GeTe (8e+20 carriers per cm³, cubic, p-type, carrier density at 300 K, 720 K) | lab-measured | Seebeck coefficient 148 μV/K
Ho (500 K) | lab-measured | Seebeck coefficient 1.4 μV/K
YbAl3 (approximate, at negative peak, 230 K) | lab-measured | Seebeck coefficient -86 μV/K
VN0.96 | lab-measured | Seebeck coefficient -5 μV/K
Au (99.99% pure, 173 K) | lab-measured | Seebeck coefficient 1 μV/K
Li (223 K) | lab-measured | Seebeck coefficient 8.3 μV/K
Ni3Al (Pm-3m, L1_2, smoothed values, 800 K) | lab-measured | Seebeck coefficient -4.3 μV/K
Bi2Te3 (film, n-type, electrodeposited, 36.5 nm grains, conductivity 618.7 S/cm) | lab-measured | Seebeck coefficient -115.2 μV/K
Co3B (290 K) | lab-measured | Seebeck coefficient -40 μV/K
Pd (100 K) | lab-measured | Seebeck coefficient 2 μV/K
Mg2Sn0.701Ge0.044Si0.24Sb0.015 (polycrystal, 2.1e+20 carriers per cm³, n-type, Sb-doped, hot-pressed) | lab-measured | Seebeck coefficient -140 μV/K
Sb (averaged over 0 to 100 C, 273 to 373 K) | lab-measured | Seebeck coefficient 43 μV/K
Ag (273 K) | lab-measured | Seebeck coefficient 1.3 μV/K
Pb0.98K0.02Te0.70Se0.25S0.05 (4.3e+19 carriers per cm³, p-type, carrier density at room temperature, nominal composition, possibly nanostructured, 750 K) | lab-measured | Seebeck coefficient 313 μV/K
Sn | lab-measured | Seebeck coefficient -1.2 μV/K
Co (1500 K) | lab-measured | Seebeck coefficient -7.8 μV/K